Experimental results

As measured, FeO is found to have a melting point of 1420 °C. ZnS was studied experimentally, and its melting point equals 1700 °C. HgIn was studied experimentally, and its melting point equals -19 °C. H2O (ice, air-saturated water) was studied experimentally, and its melting point equals 0 °C. As measured, V (rounded to nearest 10 C) is found to have a melting point of 1890 °C. MoB2 was studied experimentally, and its melting point equals 2300 °C. CsCl was studied experimentally, and its melting point equals 632 °C. CePt3Si (P4mm, tetragonal P4mm, approximate) was studied experimentally, and its melting point equals 1390 °C. As measured, BaBi10B6O25 (congruent) is found to have a melting point of 690 °C. LiKCrO4 was studied experimentally, and its melting point equals 548 °C. Tl was studied experimentally, and its melting point equals 301 °C. Sc2(SO4)3 was studied experimentally, and its melting point equals 973 °C.